H3BO3 (triclinic) by measurement -> melting point 170.9 °C
BaGa2Cl8 (incongruent) by measurement -> melting point 135 °C
NiCl2 (above 1 atm sublimation point) by measurement -> melting point 1001 °C
ZnP2 (congruent) by measurement -> melting point 1040 °C
Cs2ZrI6 by measurement -> melting point 788 °C
NaHfF5 (incongruent) by measurement -> melting point 585 °C
PtSnSe by measurement -> melting point 1109.1 °C
Ge4S6Br4 (triclinic, incongruent) by measurement -> melting point 305 °C
TlI by measurement -> melting point 438 °C
Al4Sr (I4/mmm, tetragonal) by measurement -> melting point 1040 °C
Dy4GeSe8 (congruent) by measurement -> melting point 1170 °C
ZrC0.96 by measurement -> melting point 3420 °C